Laboratory data

- CoHf2 (Fd-3m, NiTi2 type): superconducting temperature (measured) 0.5 K
- Rh1.4As (hexagonal): superconducting temperature (measured) 0.56 K
- CaLaBaCu3O7 (P4/mmm, ceramic, tetragonal Y:123 type, onset of diamagnetic transition): superconducting temperature (measured) 78 K
- Ga5V2 (tetragonal Mn2Hg5 type): superconducting temperature (measured) 3.5 K
- Nb (film, short mean free path film): superconducting temperature (measured) 8.6 K
- Bi2Sr2Ca2Cu3O10 (film, 2223, zero resistance, post-annealed at 760 C for 1 h in air): superconducting temperature (measured) 66 K
- SrTiO3 (optimally doped by reduction, approximate): superconducting temperature (measured) 0.5 K
- HfV2 (Fd-3m, C15 Laves, unirradiated): superconducting temperature (measured) 9.4 K